Reported measurements

Experiment gives BeSO4(H2O)4 (298 K) a formation enthalpy of -572 kcal/mol.
Experiments find that Ho2O3 (C, Mn2O3 type, 298 K) has a formation enthalpy of -450 kcal/mol.
Experiment gives Al(OH)3 (298 K) a formation enthalpy of -307 kcal/mol.
Experiments find that Sb2O2Cl2 has a formation enthalpy of -180 kcal/mol.
Experiments find that U3O7 (β, 298 K) has a formation enthalpy of -816 kcal/mol.
Experiment gives CuF2(H2O)2 (298 K) a formation enthalpy of -274 kcal/mol.
Experiment gives ZrSi1.62 (298 K) a formation enthalpy of -36 kcal/mol.
Experiments find that NH4Cl (sal ammoniac) has a formation enthalpy of -75 kcal/mol.
Experiment gives Lu2O3 (298 K) a formation enthalpy of -453 kcal/mol.
Experiments find that Ca3SiO5 (298 K) has a formation enthalpy of -688 kcal/mol.
Experiment gives Ca3N2 a formation enthalpy of -103 kcal/mol.
Experiments find that HgBr2 (298 K) has a formation enthalpy of -40 kcal/mol.
Experiments find that As2O3 (298 K) has a formation enthalpy of -155 kcal/mol.
Experiments find that CdCl2(H2O) (298 K) has a formation enthalpy of -164 kcal/mol.
Experiment gives SrO2 a formation enthalpy of -152 kcal/mol.
Experiment gives MoB2 (298 K) a formation enthalpy of -23 kcal/mol.
Experiments find that NiBr2(H2O)3 (298 K) has a formation enthalpy of -278 kcal/mol.
Experiments find that TiH1.75 has a formation enthalpy of -31 kcal/mol.
Experiments find that ThC1.94 (298 K) has a formation enthalpy of -35 kcal/mol.
Experiment gives HPO3 (298 K) a formation enthalpy of -228 kcal/mol.
Experiment gives VOCl a formation enthalpy of -149 kcal/mol.
Experiment gives MoO2 (298 K) a formation enthalpy of -140 kcal/mol.
Experiment gives Mg3N2 (298 K) a formation enthalpy of -115 kcal/mol.
Experiment gives Mg3Sb2 (298 K) a formation enthalpy of -79 kcal/mol.